| composition | Young's modulus [GPa], measured |
|---|---|
| Al6Si2O13 (ceramic, mullite, dense, single-phase, 298 K) | 230 |
| ZrN | 450 |
| ErPdBi (polycrystal, half-Heusler) | 110 |
| Ni0.51Ti0.49 (polycrystal, austenite, rolled 20 um foil, annealed at 723 K, measured near Af, 333 K) | 55 |
| Tb | 58 |
| Fe | 212 |
| Fe (α, maximum over crystal directions) | 293 |
| Ce (polycrystal, 300 K) | 32 |
| Y3Al5O12 | 280 |
| Cr (bulk, 300 K) | 279 |
| Si3N4 (ceramic, hot pressed, 1273 K) | 300 |
| UO2 (ceramic, 3-10% porosity) | 172 |